Researchers measured MnO2 (β, pyrolusite) and found that its unit cell is a = 4.396 Å.

Researchers measured PbMoO4 (I41/a, tetragonal) and found that its unit cell is a = 5.436 Å.

When LiNbO2 (powder, hexagonal) is measured, the unit cell is a = 2.906 Å, c = 10.447 Å.

When CsCdHoTe3 (orthorhombic) is measured, the unit cell is a = 4.473 Å, b = 16.802 Å, c = 11.727 Å.

Researchers measured (PbS)1.18TiS2 (monoclinic misfit layer, TiS2 sublattice) and found that its unit cell is a = 3.409 Å, b = 5.88 Å, c = 11.76 Å.

Researchers measured Ca6Cu3(SO4)3(OH)12(H2O)2 (vonbezingite) and found that its unit cell is a = 15.122 Å, b = 14.358 Å, c = 22.063 Å.

Researchers measured Cu2GeS3 (tetragonal, low-temperature allotrope) and found that its unit cell is a = 5.327 Å, c = 5.215 Å.

When TbP (face-centred cubic) is measured, the unit cell is a = 5.686 Å.